Measured properties

Task: give the experimental result for Ba0.936Ca0.064Ti0.904Sn0.096O3 (ceramic, rhombohedral-orthorhombic-tetragonal phase boundary).
Answer: ferroelectric Curie temperature 62 °C

Q: What ferroelectric Curie temperature has been measured for BaTiO3 (approximate)?
A: 120 °C.

Task: give the experimental result for Pb0.965La0.025Ti0.965Mn0.01O2.9525 (ceramic, tetragonal perovskite).
Answer: ferroelectric Curie temperature 470 °C

Task: give the experimental result for BaTiO3 (cubic to tetragonal transition).
Answer: ferroelectric Curie temperature 134 °C

Task: give the experimental result for BaTiO3 (ceramic, perovskite, grain size 300 nm).
Answer: ferroelectric Curie temperature 120 °C

Q: What ferroelectric Curie temperature has been measured for (K0.6Na0.4Nb0.965Sb0.035O3)0.95(BaZrO3)0.02(Bi0.5K0.5HfO3)0.03 (ceramic, approximate)?
A: 190 °C.

Task: give the experimental result for PbTiO3 (approximate, from dielectric constant maximum).
Answer: ferroelectric Curie temperature 500 °C

Q: What ferroelectric Curie temperature has been measured for PbBi8Ti7O27?
A: 505 °C.